CoSb3 (Im-3, skutterudite, 99% dense, 298 K) | experimental | Poisson's ratio 0.2
Cu (from Voigt-averaged single-crystal constants) | experimental | Poisson's ratio 0.324
SiO2 (amorphous, Type V, dry synthetic) | experimental | Poisson's ratio 0.17
CaMgSi2O6 (diopside) | experimental | Poisson's ratio 0.26
Al2O3 (R-3c, ceramic, α, 99% alumina ceramic, 273 to 1073 K) | experimental | Poisson's ratio 0.28
BeO (P63mc, wurtzite) | experimental | Poisson's ratio 0.201
Al2O3 (R-3c, ceramic, α, 99.9% pure, grain size 1-6 um) | experimental | Poisson's ratio 0.22
Cu | experimental | Poisson's ratio 0.363
Na (Im-3m, bcc, from stiffness constants, along [100]) | experimental | Poisson's ratio 0.46
KBr (Fm-3m) | experimental | Poisson's ratio 0.3
GaN | experimental | Poisson's ratio 0.23
Sn (polycrystal, tetragonal) | experimental | Poisson's ratio 0.354